The band gap is 3.38 eV for Cs2CdGe3S8, 3.02 eV for LiLa3GeS7, 2.46 eV for BaZnGeSe4 and 1.6 eV for Cu2HgGeS4.